Values from experiment

Fe8Ga11 was studied experimentally, and its Curie temperature equals 750 K.